Reported measurements

Y2Fe14B (16k1 site, for Fe, 298 K) | measured | quadrupole splitting 0.11 mm/s
KMg3FeSi3O10(OH)2 (ferriphlogopite, Fe3+, tetrahedral site, for Fe, 298 K) | measured | quadrupole splitting 0.5 mm/s
ZnGa2Te4 (for Te) | measured | quadrupole splitting 3.5 mm/s
Fe8O8(OH)6SO4 (powder, maximum of distribution, poorly crystallized, for Fe, 298 K) | measured | quadrupole splitting 0.65 mm/s
Fe3(P2O7)2 (powder, Fe2+ site, for Fe, 295 K) | measured | quadrupole splitting 2.7 mm/s
KMg1.6Fe1.2Mn0.1Ti0.1AlSi3O10(OH)2 (mica, octahedral Fe2+, 33% of area, for Fe, 298 K) | measured | quadrupole splitting 2.08 mm/s
Fe2B (polycrystal, bct, nanocrystalline phase in crystallized Fe78Si9B13, magnetically split spectrum, for Fe) | measured | quadrupole splitting 0.022 mm/s
Cr1.996Fe0.004O3 (R-3c, corundum, paramagnetic state, above Néel temperature, for Fe, 330 K) | measured | quadrupole splitting 0.26 mm/s
CeFe4Sb12 (filled skutterudite, for Fe) | measured | quadrupole splitting 0.406 mm/s
LaNiSn (orthorhombic, minority Sn substituting on the Ni site, for Sn, 298 K) | measured | quadrupole splitting 0.98 mm/s
Fe3(PO4)2(OH)2(H2O)8 (ferrolaueite, Fe3+, 41% area, natural mineral, for Fe, 298 K) | measured | quadrupole splitting 0.66 mm/s
CaTi0.50Fe0.50O2.75 (tetrahedral site, for Fe, 295 K) | measured | quadrupole splitting 1.42 mm/s
YBa2Cu3O7 (Fe-doped, five-fold Cu(2) site, for Fe) | measured | quadrupole splitting 0.5 mm/s
Pr0.7Ca0.3Mn0.95Fe0.05O3 (Pnma, polycrystal, orthorhombic perovskite, for Fe, 298 K) | measured | quadrupole splitting 0.21 mm/s
FeOOH (γ, bulk value, for Fe) | measured | quadrupole splitting 0.55 mm/s
ZnFe2O4 (Fd-3m, ceramic, franklinite (spinel), precipitates in sintered ZnO, 7% Fe, for Fe, 298 K) | measured | quadrupole splitting 0.5 mm/s